formula	unit cell (measured)
NaSbSe2 (fcc)	a = 5.96 Å
ErCoB4 (298 K)	a = 5.87 Å, b = 11.34 Å, c = 3.35 Å
Mn1.5FeTi0.5O4 (Fd-3m, cubic spinel, 298 K)	a = 8.6 Å
AgF2 (orthorhombic)	a = 5.07 Å, b = 5.53 Å, c = 5.81 Å